formula, source, unit cell
"CaZrO3 (ceramic, orthorhombic, 1 mol% SiO2 added)", measured, "a = 5.59 Å, b = 5.762 Å, c = 8.015 Å"
CrI3 (AlCl3 type), measured, "a = 6.859 Å, b = 11.88 Å, c = 7.01 Å"
MgAl2(PO4)2(OH)2(H2O)8 (gordonite), measured, "a = 5.246 Å, b = 10.532 Å, c = 6.975 Å"
PrVO3 (GdFeO3 type), measured, a = 5.48 Å